Experimental results

[lab-measured] Ge: elastic constant C44 = 66 GPa
[lab-measured] Fe3Al (Fm-3m, DO3): elastic constant C44 = 131.7 GPa